formula, source, static permittivity
"HfO2 (film, 20 nm gate dielectric film)", experimental, 11